Reported measurements

Hf by measurement -> density 13 g/cm³
Na2CO3 by measurement -> density 2.4 g/cm³
K2O (cubic, 298 K) by measurement -> density 2.4 g/cm³
Mg2P2O7(H2O)3 (amorphous, specific gravity) by measurement -> density 2.6 g/cm³
As (yellow (As4), cubic, 298 K) by measurement -> density 2 g/cm³
Tl2SiF6 by measurement -> density 5.7 g/cm³
Al2O3 (polycrystal, α, sintered fibre, 99.9% Al2O3) by measurement -> density 3.9 g/cm³
Bi12GeO20 (I23, cubic) by measurement -> density 9.2 g/cm³
InAs (293 K) by measurement -> density 5.7 g/cm³
K10Zn4Ge4S17 (cubic, calculated from X-ray cell) by measurement -> density 2.6 g/cm³
Cr(OH)3 (amorphous) by measurement -> density 2.9 g/cm³
AlSCl (orthorhombic) by measurement -> density 1.9 g/cm³
Tl4P2O7 (monoclinic, 293 K) by measurement -> density 6.8 g/cm³
KCl (sylvite, specific gravity) by measurement -> density 2 g/cm³
LiAlPO4F (amblygonite) by measurement -> density 3.1 g/cm³
Mg1.14Si1.73H2.81O6 (phase D) by measurement -> density 3.5 g/cm³
Nb (298 K) by measurement -> density 8.6 g/cm³
S (orthorhombic native sulfur) by measurement -> density 2.1 g/cm³
Yb2O3 (bcc) by measurement -> density 9.2 g/cm³
ZnAl2Te4 (chalcopyrite type, calculated from X-ray cell) by measurement -> density 5 g/cm³
CaAl12O19 (hexagonal) by measurement -> density 3.7 g/cm³
Mo (specific gravity) by measurement -> density 10 g/cm³
H2O (R-3c, ice IV, 110 K) by measurement -> density 1.3 g/cm³
Ar (Fm-3m, fcc, at low temperature) by measurement -> density 1.6 g/cm³